Laboratory data

compound & method & Pockels coefficient [pm/V] \\
\hline
GaAs (r41, at 1.0 to 3.0 um) & experiment & 1.2 \\
KH2PO4 (at 546 nm, paraelectric, r63, unclamped, 298 K) & experiment & 10.2 \\
KH2PO4 (at 633 nm, r63, unclamped) & experiment & 11 \\
HgS (at 3390 nm, trigonal, class 32, r41, clamped) & experiment & 2.4 \\
NH4H2PO4 (paraelectric, point group -42m, r41, unclamped) & experiment & 24.5 \\
ZnTe (r41, unclamped (low frequency), 298 K) & experiment & 3.9 \\
LiNbO3 (at 633 nm, r33) & experiment & 32 \\
BaTiO3 (tetragonal, r42, clamped (strain-free), 298 K) & experiment & 820 \\
ZnSe (at 550 nm, r41 = r52 = r63, low frequency, cubic) & experiment & 2 \\
LiNbO3 (at 632.8 nm, 3m, r33, unclamped, congruent Li/Nb=0.972) & experiment & 31.4 \\
LiNbO3 (at 633 nm, trigonal 3m, r13, clamped (high frequency)) & experiment & 8.6 \\
SiO2 (at 500 nm, quartz, r11, low frequency (unclamped)) & experiment & -0.47 \\
Ba0.25Sr0.75Nb2O6 (tetragonal (4mm), r13, low frequency (unclamped)) & experiment & 64.5 \\
BaTiO3 (P4mm, film, tetragonal, effective coefficient r_eff, 130 nm epitaxial multidomain film on SrTiO3-buffered Si) & experiment & 148 \\
LiNbO3 (at 632.8 nm, r333 (r33), clamped) & experiment & 28.8 \\
BaTiO3 (at 546.1 nm, tetragonal, r51, unclamped, 298 K) & experiment & 1640 \\
CdS (greenockite, r13) & experiment & 3.1 \\
LiTaO3 (trigonal, r13) & experiment & 8.4 \\
NH4H2PO4 (at 546 nm, r63, unclamped) & experiment & 8.5 \\
GaAs (at 10600 nm, zincblende, r41, clamped) & experiment & 1.5 \\
LiNbO3 (at 633 nm, r51, high frequency (clamped)) & experiment & 28 \\
Ba5.3Na0.7Nb8.7Ti1.3O30 (effective r_c, from half-wave voltage, 298 K) & experiment & 57 \\
Sr0.6Ba0.4Nb2O6 (at 633 nm, r13, sign not determined) & experiment & 37 \\
La3Ga5SiO14 (r11, unclamped, 298 K) & experiment & -2.68 \\
NH4H2PO4 (at 632.8 nm, r63, unclamped, 298 K) & experiment & 8.55 \\
NH4H2PO4 (tetragonal (-42m), r41, low frequency) & experiment & 24.5 \\
BaTiO3 (at 546 nm, tetragonal 4mm, rc = r33 - (no/ne)^3 r13, clamped) & experiment & 23 \\
NH4H2AsO4 (r63, unclamped) & experiment & 9.2 \\
ZnS (at 633 nm, wurtzite, r13, unclamped) & experiment & 0.92 \\
KH2AsO4 (at 546 nm, tetragonal (-42m), r63, unclamped) & experiment & -10.9 \\
KNbO3 (at 633 nm, orthorhombic, r33, unclamped) & experiment & 64 \\
HgS (at 633 nm, cinnabar, r11, unclamped) & experiment & 3.1 \\